Values from experiment

In the laboratory, SbSeBr (photoconductivity spectrum) shows a band gap of 1.92 eV.

According to lab measurements, MgSiN2 (orthorhombic, X-ray emission and absorption) has a band gap of 5.6 eV.

According to lab measurements, ZnSe (direct, 300 K) has a band gap of 2.8 eV.

According to lab measurements, AlN (wurtzite, strain-free, from exciton spectra, 298 K) has a band gap of 6.01 eV.

In the laboratory, TiO2 (indirect allowed, bulk) shows a band gap of 3.0 eV.

According to lab measurements, CuGaS2 (exciton continuum energy, A exciton series, 10 K) has a band gap of 2.55 eV.

In the laboratory, AlF3 (approximate value) shows a band gap of 11.0 eV.

In the laboratory, ZnTe (direct, 0 K) shows a band gap of 2.39 eV.

According to lab measurements, CuInS2 (film, solar cell absorber layer) has a band gap of 1.4 eV.

In the laboratory, CdS (F-43m, zincblende) shows a band gap of 2.31 eV.

According to lab measurements, TmSe0.32Te0.68 has a band gap of 0.18 eV.

According to lab measurements, CuCl (direct) has a band gap of 3.42 eV.

According to lab measurements, Ce2O3 has a band gap of 2.4 eV.

In the laboratory, InAs (direct, 300 K) shows a band gap of 0.36 eV.

According to lab measurements, CdTe (F-43m, zincblende, 0 K) has a band gap of 1.6 eV.

In the laboratory, InP (optical, 77 K) shows a band gap of 1.4 eV.

In the laboratory, Cu2ZnSnSe4 (I-4, kesterite) shows a band gap of 1.05 eV.

According to lab measurements, AgBr (indirect, 300 K) has a band gap of 2.44 eV.

In the laboratory, TlSe (I4/mcm, tetragonal) shows a band gap of 0.75 eV.

According to lab measurements, BaSi2 (film, indirect, approximate, epitaxial film on Si(111), optical absorption) has a band gap of 1.3 eV.

In the laboratory, BaCrO4 shows a band gap of 2.6 eV.

According to lab measurements, Cu2O has a band gap of 2.02 eV.

In the laboratory, PbS shows a band gap of 0.28 eV.

According to lab measurements, SmS (Fm-3m, NaCl type, 4f6 level to conduction band, semiconducting phase) has a band gap of 0.2 eV.

According to lab measurements, Pb0.988Mn0.012Te (film, liquid-helium temperature, from magneto-optical band parameters) has a band gap of 0.23 eV.

According to lab measurements, HfNCl (β, indirect, approximate) has a band gap of 3.5 eV.

In the laboratory, GaAs (direct, at zone centre, rounded value) shows a band gap of 1.4 eV.

According to lab measurements, NiAs2 (ceramic, β, rammelsbergite, marcasite type, approximate thermal gap from 400-500 K data, sintered sample, resistivity versus temperature) has a band gap of 0.05 eV.

According to lab measurements, ZnFe2O4 has a band gap of 1.9 eV.

According to lab measurements, Si0.8Ge0.2 has a band gap of 1.0 eV.

According to lab measurements, Ba2.67La0.33Sn0.67Bi2.33Se8 (orthorhombic) has a band gap of 0.52 eV.

According to lab measurements, InSb (F-43m, zincblende, 0 K) has a band gap of 0.23 eV.